Experiments find that Al2Se3 has a melting point of 960 °C.